Q: What reflectance has been measured for Cu (at 10000 nm, largest of several measurements, 300 K)?
A: 98.5 %.

Q: What reflectance has been measured for Sb (R-3m, A7, alpha-arsenic type)?
A: 75 %.

Q: What reflectance has been measured for W (Im-3m, at 650 nm, bcc, 298 K)?
A: 51.8 %.

Task: give the experimental result for As (at 650 nm, ordinary ray, read from dispersion curve, natural mineral, in the basal plane).
Answer: reflectance 44 %